Measured properties

As measured, Si (for interstitial B-substitutional C pair) is found to have a defect level above the valence band of 0.29 eV.

As measured, Si (double acceptor, first level, for Zn) is found to have a defect level above the valence band of 0.31 eV.